Laboratory data

Na2SO4 (orthorhombic) was studied experimentally, and its elastic constant C23 equals 17 GPa.
As measured, LiCsSO4 (orthorhombic, 298 K) is found to have an elastic constant C23 of 27 GPa.
As measured, Na2Al2Si3O10(H2O)2 (natrolite, 298 K) is found to have an elastic constant C23 of 36.9 GPa.